Experimental results

[experimental] MnSe (Fm-3m, α, B1, for Mn): effective paramagnetic moment = 5.9 μB
[experimental] KNiCo(CN)6 (from susceptibility at one temperature, for Ni, 293 K): effective paramagnetic moment = 3.1 μB
[experimental] U3O8 (averaged over all U atoms, for U): effective paramagnetic moment = 1.4 μB
[experimental] Rb2RuBr6 (for Ru, 293 K): effective paramagnetic moment = 2.8 μB
[experimental] MnSn2 (I4/mcm, CuAl2 (C16) type, fit above 325 K, for Mn): effective paramagnetic moment = 3.7 μB
[experimental] CsCrF5 (for Cr): effective paramagnetic moment = 3.1 μB
[experimental] MoCl5 (for Mo, 293 K): effective paramagnetic moment = 1.6 μB
[experimental] DyCo2B2 (for Dy): effective paramagnetic moment = 11 μB
[experimental] LaMnO3 (perovskite, for Mn): effective paramagnetic moment = 5.2 μB
[experimental] Pr2(SO4)3(H2O)8 (for Pr, 300 K): effective paramagnetic moment = 3.4 μB
[experimental] TmFe4P12 (Im-3, filled skutterudite, per formula unit, one rare-earth atom, for Tm): effective paramagnetic moment = 6.6 μB
[experimental] CrBr2(H2O)6 (for Cr, 295 K): effective paramagnetic moment = 5 μB